Laboratory data

composition & method & activation energy of diffusion [eV] \\
\hline
Cu (for O) & experiment & 0.69752 \\
Fe (α, 0-0.9 at.% C, for C, 293 to 1073 K) & experiment & 0.888 \\
Ni3Sn2 (P63/mmc, polycrystal, B8_2, for Ni, 1173 to 1375 K) & experiment & 2.96 \\
Ge (interstitial solute, for He) & experiment & 0.61 \\